compound, source, core-level binding energy [eV]
"WO3 (powder, 1s, lower of two fitted peaks, for O)", lab-measured, 530.4
"Na2Cr2O7 (1s, for Na)", lab-measured, 1071.6
"PrOCl (O 1s main peak, before sputtering, C 1s at 284.6 eV, for O)", lab-measured, 529.3
"CuIn(Se0.5S0.5)2 (film, 3d3/2, for In)", lab-measured, 452.1
"W (3p1/2, for W)", lab-measured, 2572
"NdBa0.5Sr0.5Co1.8Cu0.2O5 (P4/mmm, tetragonal double perovskite, 2p1/2, Co4+ component, oxygen content 5+delta, for Co)", lab-measured, 795.2
"W (5s, for W)", lab-measured, 75.5
"CdO (3s, for Cd)", lab-measured, 771
"MnO2 (β, O 1s, relative to Fermi level, for O)", lab-measured, 529.6
"Ni0.985Sb0.015 (3d5/2, relative to Fermi level, for Sb)", lab-measured, 529.17
"Hf0.59Sn0.27Ti0.34O2 (film, 3d5/2, PEALD film with C and Cl impurity, for Sn)", lab-measured, 487.38
"MoCl5 (3d5/2, for Mo)", lab-measured, 231
"Po (4d5/2, for Po)", lab-measured, 473
"V2O3 (film, V 2p, oxide formed on Zr-V-N film worn at 300 C, for V)", lab-measured, 515.3
"La0.9Ce0.1MnO3 (powder, perovskite, La 3d, lower-energy peak of two; nominal composition, A-site deficient, for La)", lab-measured, 834.6
"Pt (4f5/2, for Pt)", lab-measured, 75
"MnO2 (λ (spinel), 2p1/2, for Mn)", lab-measured, 654
"Nb (4s, for Nb)", lab-measured, 58
"Au (4f7/2, electrode grounded, for Au)", lab-measured, 84
"La (3s, for La)", lab-measured, 1362
"La2(CO3)3 (3d5/2 main line, relative to vacuum, for La)", lab-measured, 843.2
"Ni81Fe19 (film, Fe 2p3/2, at interface with AlN, for Fe)", lab-measured, 707
"Li2SiO3 (Li 1s, crystalline, C 1s at 284.8 eV, for Li)", lab-measured, 55.2
"AlN (Al 2p, for Al)", lab-measured, 74.4